Values from experiment

[experimental] C (amorphous, 1200 K): thermal conductivity = 2.84 W/(m K)
[experimental] Mg2SiO4 (ceramic, corrected to zero porosity, 873 K): thermal conductivity = 2.977 W/(m K)